| formula | thermal conductivity [W/(m K)], lab-measured |
|---|---|
| SrB6 (n-type, 1073 K) | 10 |
| Ni (>99% purity) | 80 |